ZnEuGeS₄
Band gap: 2.26 eV

KBi₃S₅
Band gap: 1.26 eV